Measured properties

Researchers measured Gd0.018Pr0.982 (for Gd, 1.2 K) and found that its hyperfine field is 197 kOe.
When FeOOH (goethite (α), for Fe, 298 K) is measured, the hyperfine field is 384 kOe.
When Fe1.2Co0.8B (for Fe, 300 K) is measured, the hyperfine field is 232 kOe.
Researchers measured Sm(NO3)3(H2O)6 (paramagnetic hyperfine splitting, slow relaxation, for Sm, 4.2 K) and found that its hyperfine field is 1900 kOe.